Experimental results

Experiments find that Cu6PbO2(SeO3)2Cl5 (allochalcoselite, monoclinic, calculated from X-ray cell) has a density of 4.606 g/cm³.

Experiments find that Au (cast or hammered, average specific gravity) has a density of 19.3 g/cm³.